Reported measurements

formula, source, zone-centre TO phonon [THz]
"CaO (Fm-3m, rock salt, 293 K)", lab-measured, 8.8